Laboratory data

Researchers measured Co (film, brush-plated electrodeposit) and found that its Vickers hardness is 510 kgf/mm². When Pd (annealed) is measured, the Vickers hardness is 40 kgf/mm². When HfB2 (VHN50) is measured, the Vickers hardness is 2900 kgf/mm². When ZrC (microhardness) is measured, the Vickers hardness is 3000 kgf/mm². Researchers measured Pt0.552Rh0.448 (annealed, composition converted from wt%, 273.15 K) and found that its Vickers hardness is 132 kgf/mm². Researchers measured WC (simple hexagonal, microhardness, 50 g load) and found that its Vickers hardness is 1730 kgf/mm². When Sc (10 kg load) is measured, the Vickers hardness is 85 kgf/mm². When Gd3Ga5O12 (Ia-3d, (111) face, garnet, Nd-doped) is measured, the Vickers hardness is 1300 kgf/mm². Researchers measured TaSi2 (ceramic) and found that its Vickers hardness is 1400 kgf/mm². Researchers measured Mo0.797Re0.203 (300 K) and found that its Vickers hardness is 267 kgf/mm². Researchers measured PbAs2S4 (P21/c, sartorite) and found that its Vickers hardness is 196 kgf/mm². Researchers measured Mg80Cu10Y10 (amorphous, bulk metallic glass) and found that its Vickers hardness is 220 kgf/mm². Researchers measured ZrO2 (673 K) and found that its Vickers hardness is 650 kgf/mm². Researchers measured Rh (microhardness HV0.02) and found that its Vickers hardness is 132 kgf/mm². When SiC (ceramic, α, 0.3 kgf load, 98-99% dense) is measured, the Vickers hardness is 2729 kgf/mm². When WC (film, CVD coating, microhardness, approximate value) is measured, the Vickers hardness is 1700 kgf/mm². Researchers measured Al2SiO4F2 (Pnma, topaz) and found that its Vickers hardness is 1430 kgf/mm². When Pb4Bi6S13 (cannizzarite, 20 g load, natural mineral) is measured, the Vickers hardness is 132 kgf/mm². When Al2O3 (ceramic, hot-pressed, MgO additive, density 3.97 g/cm3) is measured, the Vickers hardness is 2000 kgf/mm². Researchers measured LiF (Fm-3m, NaCl structure, bulk value, 200 g load) and found that its Vickers hardness is 100 kgf/mm². Researchers measured Mo0.975Pt0.025 (77 K) and found that its Vickers hardness is 592 kgf/mm². When Fe0.9869Rh0.0131 (411 K) is measured, the Vickers hardness is 85 kgf/mm². When Pu3Ga (P4/mmm, α (low temperature), partially ordered SrPb3 type) is measured, the Vickers hardness is 150 kgf/mm². Researchers measured Ni (commercial purity, annealed) and found that its Vickers hardness is 130 kgf/mm².